When Ca0.3Y2.7Sn0.3Fe4.7O12 (garnet, octahedral a site, for Sn, 77 K) is measured, the hyperfine field is 210 kOe.
Researchers measured Fe0.918C0.082 (martensite, Fe without near C neighbours, for Fe, 77 K) and found that its hyperfine field is 353 kOe.
When FeCl2(H2O)2 (field along local x axis, for Fe) is measured, the hyperfine field is 260 kOe.
When Mn4N (ε, Mn_I site, antiparallel to magnetisation, for Mn, 70 K) is measured, the hyperfine field is 126.1 kOe.
When Ni3Fe (disordered by laser irradiation, average field, for Fe) is measured, the hyperfine field is 290.1 kOe.
When YbFe2 (Fd-3m, polycrystal, MgCu2 type, single Fe site, easy direction [100], for Fe, 5 K) is measured, the hyperfine field is 206 kOe.
Researchers measured Fe (film, α, α-Fe-like component of multiphase film on silicon, for Fe, 298 K) and found that its hyperfine field is 333 kOe.
Researchers measured Fe5C2 (χ-carbide (Hägg), monoclinic, single value, extracted from tempered Fe-C-Si-Mn alloy, for Fe) and found that its hyperfine field is 179 kOe.